Reported measurements

Measurements on FeO(OH) (akaganéite, first of two doublets, for Fe, 298 K) yield a quadrupole splitting of 0.55 mm/s.

Measurements on Fe3(PO4)2(H2O)8 (vivianite, Fe(II) site with smaller splitting, for Fe, 80 K) yield a quadrupole splitting of 2.59 mm/s.